Reported measurements

Experiment gives K (bcc, heat of atomization at 298 K, 298 K) a cohesive energy of 90 kJ/mol.
Experiments find that PtS has a cohesive energy of 921 kJ/mol.